Hg₄K is a metal, with no bandgap.

Hg₃Te₂UCl₆ is a semiconductor with a bandgap of 2.6 eV.

How wide is the bandgap in HgGaInS₄? It's about 2.41 eV.

For HgI₂ (tetragonal), the bandgap is around 2.13 eV.

What is the bandgap of HgS? It is 2.0 eV.

Hg₂Na is a metallic conductor, and has no bandgap.